{"formula": "Cu (298 K)", "source": "experimental", "elastic constant C12 [GPa]": 122}
{"formula": "KBr (295 K)", "source": "experimental", "elastic constant C12 [GPa]": 5.7}